## HoAl3
Experimental results
magnetic order: antiferromagnetic

## YbMnO3 (P63cm, hexagonal, Mn sublattice)
Experimental results
magnetic order: antiferromagnetic

## Pd2MnAl (B2)
Experimental results
magnetic order: antiferromagnetic

## Bi0.3Pb0.7Mn0.3Ti0.7O3 (tetragonal perovskite)
Experimental results
magnetic order: ferromagnetic